Laboratory data

- Ta (Im-3m, bcc, adiabatic, 300 K): elastic constant C11 (experimental) 266.8 GPa
- MgO (293 K): elastic constant C11 (experimental) 289 GPa